Experimental results

Q: What hole mobility has been measured for SnS (orthorhombic, approximate, in the basal plane, 298 K)?
A: 90 cm²/(V s).

Task: give the experimental result for GaSb (guide value, pure material, 300 K).
Answer: hole mobility 1400 cm²/(V s)

Q: What hole mobility has been measured for Cu2O (Pn-3m, cuprite, 300 K)?
A: 50 cm²/(V s).

Task: give the experimental result for PbTe (9.2e+17 carriers per cm³, p-type, carrier density from 77 K Hall coefficient, Hall, 77 K).
Answer: hole mobility 22800 cm²/(V s)

Q: What hole mobility has been measured for ZnSe (film, 2.2e+17 carriers per cm³, p-type, N-doped epilayer, Hall, 293 K)?
A: 35.6 cm²/(V s).

Q: What hole mobility has been measured for ZnSnAs2 (p-type, relatively pure sample, 300 K)?
A: 190 cm²/(V s).

Task: give the experimental result for InSb (approximate, 300 K).
Answer: hole mobility 750 cm²/(V s)

Q: What hole mobility has been measured for SnS (film, orthorhombic, p-type, 1.5e15-3.4e15 cm-3, chemical bath deposited)?
A: 55 cm²/(V s).

Task: give the experimental result for GeSe2 (amorphous, trap-limited drift mobility, drift).
Answer: hole mobility 0.04 cm²/(V s)

Task: give the experimental result for In0.53Ga0.47As.
Answer: hole mobility 350 cm²/(V s)

Q: What hole mobility has been measured for Sb2Te3 (film, 2.8e+19 carriers per cm³, p-type, in film plane, mixed (00l) + (1011) orientation, 298 K)?
A: 430 cm²/(V s).

Task: give the experimental result for Ge (high purity, lattice-scattering limited, 300 K).
Answer: hole mobility 1900 cm²/(V s)